formula, source, unit cell
"PbBi2S4 (galenobismutite, orthorhombic)", measured, c = 4.076 Å
"NaNbO3 (phase III, orthorhombic, 803 K)", measured, "b = 7.855 Å, c = 7.87 Å"
BiVO4 (clinobisvanite (monoclinic scheelite type)), measured, "a = 7.247 Å, b = 11.697 Å, c = 5.09 Å"
"La0.8Sr0.2Co0.95Al0.05O3 (R-3c, polycrystal, rhombohedral perovskite, 298 K)", measured, a = 5.434 Å
"Ba(Sr0.5W0.5)O3 (Fm-3m, (NH4)3FeF6 type)", measured, a = 8.5 Å
LaAlO3 (rhombohedral), measured, "a = 5.37 Å, c = 13.11 Å"
B4C (rhombohedral), measured, "a = 5.631 Å, c = 12.144 Å"
"PdS2 (orthorhombic, pyrite-related)", measured, "a = 5.46 Å, b = 5.541 Å, c = 7.531 Å"
NaAl(H2O)6(SO4)2 (tamarugite), measured, "a = 7.353 Å, b = 25.225 Å, c = 6.097 Å"
"Hg3SiS2F6 (β, hexagonal)", measured, "a = 6.957 Å, c = 4.584 Å"
"SrO2(H2O2)2 (α, monoclinic)", measured, "a = 8.262 Å, b = 6.024 Å, c = 8.05 Å"
"Sm2Fe17H2 (R-3m, polycrystal, Th2Zn17 type)", measured, "a = 8.653 Å, c = 12.506 Å"
Ce1.5Tb0.5PbSi2S8 (trigonal), measured, "a = 8.965 Å, c = 26.619 Å"
"Cu1.79S (digenite, deformed fluorite)", measured, a = 5.569 Å
"Ni(OH)2 (P-3m1, C6)", measured, a = 3.131 Å
"(SnS)1.15TaS2 (misfit layer, SnS layer subcell, misfit direction)", measured, a = 5.739 Å
Sm3S4 (I-42d), measured, "a = 8.556 Å, c = 8.556 Å"
GeAs2Te4 (trigonal), measured, "a = 4.083 Å, c = 40.38 Å"
"Fe7S8 (pyrrhotite-4C, monoclinic)", measured, "a = 11.9 Å, b = 6.87 Å, c = 22.88 Å"
"Ni2Mn1.372Fe0.02In0.608 (powder, 10M martensite, in mixture with 14M, derived from 2M cell, 298 K)", measured, "a = 4.377 Å, b = 5.654 Å, c = 21.594 Å"
"Yb (bcc, 1071 K)", measured, a = 4.44 Å
"HgO (montroydite, orthorhombic)", measured, "a = 6.608 Å, b = 5.518 Å, c = 3.519 Å"
FePO4(H2O)2 (strengite), measured, "a = 10.05 Å, b = 9.92 Å, c = 8.74 Å"
"UB4 (P4/mbm, D1e)", measured, "a = 7.08 Å, c = 3.98 Å"
"GdB6 (Pm-3m, D2_1 (CaB6 type))", measured, a = 4.12 Å
"NiP2 (NiP2 type, monoclinic)", measured, a = 6.369 Å
"Sm (R-3m, 9R, hexagonal axes)", measured, "a = 3.621 Å, c = 26.25 Å"
"Mn49.1Ni43.1In7.8 (polycrystal, 14M modulated monoclinic martensite, as-quenched melt-spun ribbon, 298 K)", measured, "a = 4.286 Å, b = 5.78 Å, c = 30.116 Å"
NpAl4 (UAl4 type), measured, "a = 4.42 Å, b = 6.26 Å, c = 13.71 Å"
Nd2Pd3Ge5 (U2Co3Si5 type), measured, "a = 10.141 Å, b = 12.054 Å, c = 6.132 Å"
EuFeO3 (orthorhombic), measured, a = 5.372 Å
"SiO2 (low tridymite, monoclinic)", measured, "a = 18.54 Å, b = 5.01 Å, c = 25.79 Å"